Experimental results

Sr1.4La0.4Ba0.2FeMoO6 (Fm-3m, polycrystal, cubic double perovskite) was studied experimentally, and its Curie temperature equals 414 K.

As measured, Gd (film, two-monolayer Gd(0001) on W(110)) is found to have a Curie temperature of 281 K.

La0.7Sr0.3Mn0.85Nb0.15O3 was studied experimentally, and its Curie temperature equals 123 K.

Mn3GaC0.9N0.1 was studied experimentally, and its Curie temperature equals 223 K.